In the laboratory, TlInSe2 (I4/mcm, TlSe type) shows a melting point of 1040 K.

According to lab measurements, Ti (polycrystal, commercially pure, annealed sheet) has a melting point of 1960 K.

According to lab measurements, ZnGeAs2 (I-42d, chalcopyrite, approximate) has a melting point of 1150 K.

According to lab measurements, NaI has a melting point of 924 K.

According to lab measurements, MgSO4(H2O)7 has a melting point of 316 K.

According to lab measurements, Eu2(WO4)3 (C2/c, monoclinic) has a melting point of 1440 K.

According to lab measurements, NF3 (solid, from plastic crystal phase) has a melting point of 66 K.

In the laboratory, H2 (solid, deuterium, D2, room-temperature ortho-para mixture) shows a melting point of 19 K.

In the laboratory, Cu2O shows a melting point of 1510 K.

In the laboratory, NH3 (solid) shows a melting point of 195 K.

In the laboratory, CaLi2 (P63/mmc, C14 Laves) shows a melting point of 508 K.

According to lab measurements, Ne (solid, triple point) has a melting point of 25 K.